formula & method & formation enthalpy [kJ/mol] \\
\hline
KBrO4 (298 K) & experiment & -287 \\
C (Fd-3m, diamond, relative to graphite, 298 K) & experiment & 1.895 \\
UAl3 (cubic, 298 K) & experiment & -105.5 \\
Co3N (298 K) & experiment & 8.5 \\
AlP (relative to white phosphorus, 298 K) & experiment & -164.5 \\
InS (298 K) & experiment & -133.9 \\
ErCl3 (298 K) & experiment & -959.2 \\
Na2CO3 (298 K) & experiment & -1130 \\